| formula | unit cell, measured |
|---|---|
| YOF (R-3m) | a = 3.82 Å, c = 18.97 Å |
| VB2 (P6/mmm, C32) | a = 3.01 Å, c = 3.07 Å |
| CaHg2 (P-3m1, CeCd2 type) | a = 4.894 Å, c = 3.571 Å |
| GdScO3 (orthorhombic perovskite) | a = 5.742 Å, b = 7.926 Å, c = 5.482 Å |
| Ca2UO5 (monoclinic) | a = 7.914 Å, b = 5.441 Å, c = 11.448 Å |
| KVBP2O8(OH) (triclinic) | a = 5.165 Å, b = 8.059 Å, c = 8.357 Å |
| Mg2(OH)B2O4(OH) (szaibelyite) | a = 12.577 Å, b = 10.393 Å, c = 3.139 Å |
| TiBr3 (R-3, DO5) | a = 6.46 Å, c = 18.64 Å |